- CeCoIn5 (P4/mmm, HoCoGa5 type): unit cell (experimental) a = 4.601 Å, c = 7.54 Å
- Al (face-centered cubic): unit cell (experimental) a = 4.05 Å
- Mn2Hg5 (tetragonal): unit cell (experimental) a = 9.74 Å, c = 3 Å
- Co2Ge3S3 (R3, hexagonal cell): unit cell (experimental) a = 11.338 Å, c = 13.886 Å
- ZrO2 (monoclinic): unit cell (experimental) a = 5.156 Å, b = 5.191 Å, c = 5.304 Å
- Rb2S (Fm-3m, CaF2 type (C1)): unit cell (experimental) a = 7.64 Å
- FeSb2S4 (berthierite, Pnam setting): unit cell (experimental) a = 11.44 Å, b = 14.12 Å, c = 3.76 Å
- WGe2 (I4/mmm, β, C11b MoSi2-type, high-pressure synthesised phase): unit cell (experimental) a = 3.32 Å, c = 8.192 Å
- Ni0.97Co0.03Sb0.91As0.1Bi0.01S0.98 (arsenian ullmannite, triclinic, pseudo-cubic cell): unit cell (experimental) a = 5.886 Å, b = 5.886 Å, c = 5.886 Å
- K0.5Na0.5NbO3 (ceramic): unit cell (experimental) b = 3.913 Å
- Mn50Ni41Sn9 (Im-3m, powder, austenite, tungsten type, as-prepared, coexists with martensite, 298 K): unit cell (experimental) a = 2.99 Å
- Yb (Fm-3m, fcc, 298 K): unit cell (experimental) a = 5.49 Å